Experimental results

composition & method & unit cell \\
\hline
NdBr3(H2O)6 (monoclinic) & experiment & a = 10.07 Å, b = 6.79 Å, c = 8.21 Å \\
Ba5B2Al4Si32N52 (triclinic) & experiment & a = 9.79 Å, b = 9.79 Å, c = 12.72 Å \\
Ba(Nd0.5Re0.5)O3 (perovskite, (NH4)3FeF6 structure) & experiment & a = 8.51 Å \\
Al4Ce (orthorhombic) & experiment & a = 4.39 Å, b = 13 Å, c = 10.1 Å \\
Al2.4Si0.6O4.8 (mullite (2:1)) & experiment & a = 7.57 Å, b = 7.68 Å, c = 2.89 Å \\
NdBa2Cu3O6.47 (tetragonal, annealed under vacuum at 450 C) & experiment & a = 3.89 Å, c = 11.88 Å \\
Al5C3N (P63mc, E9_4) & experiment & a = 3.28 Å, c = 21.55 Å \\
Ti3Sn0.2Al0.8C2 (P63/mmc, polycrystal, 312 MAX phase) & experiment & a = 3.09 Å, c = 18.6 Å \\
Na4OI2 (I4/mmm, anti-K2NiF4 type) & experiment & a = 4.66 Å, c = 15.94 Å \\
Rh2MnGe (Fm-3m, L2_1 Heusler) & experiment & a = 6.03 Å \\
NaNH2 (orthorhombic) & experiment & a = 8.07 Å, b = 8.96 Å, c = 10.46 Å \\
CeMn4Al8 (I4/mmm, CeMn4Al8 type (ordered ThMn12)) & experiment & a = 9.02 Å, c = 5.11 Å \\
Na2CaMg(PO4)2 (brianite) & experiment & a = 13.36 Å, b = 5.23 Å, c = 9.13 Å \\
Tl2Ba1.8Sr0.2CaCu2O8 & experiment & a = 3.84 Å, c = 29.22 Å \\
Sb (R-3m, A7, 299 K) & experiment & a = 4.31 Å, c = 11.27 Å \\
K2CO3 (P63/mmc, α, 823 K) & experiment & a = 5.7 Å, c = 7.31 Å \\
LiMn2O4 (Fd-3m, spinel) & experiment & a = 8.24 Å \\
Pr3Si2 & experiment & a = 7.75 Å, c = 4.38 Å \\
Ni0.29Cd0.71 (γ1, γ-brass type, phase homogeneous at about 29-29.5 at.% Ni) & experiment & a = 9.68 Å \\
Mg2Zn11 (cP39) & experiment & a = 8.56 Å \\
InFe1.75Si0.25O4 (R-3m, (1,1)-type) & experiment & a = 3.3 Å, c = 26.26 Å \\
Hg2Cl2 (calomel, tetragonal) & experiment & a = 4.48 Å, c = 10.91 Å \\
TaS2 (2H) & experiment & a = 3.31 Å \\
NaDySe2 (R-3m, NaFeO2 type) & experiment & a = 4.12 Å, c = 20.83 Å \\